| formula | spin-wave stiffness [meV Å²], experimental |
|---|---|
| Fe0.596Ge0.404 (amorphous, film, near 0 K, from Bloch-law slope of magnetisation, 0 K) | 80 |
| Ni (fcc, 298 K) | 364 |
| Fe0.53Ge0.47 (amorphous, film, near 0 K, from Bloch-law slope of magnetisation, 0 K) | 55 |
| (Fe0.77Cr0.23)75P16B6Al3 (amorphous) | 26 |
| Co80P20 (amorphous, 298 K) | 185 |
| Ni (295 K) | 403 |
| Co75B10Si15 (amorphous) | 198 |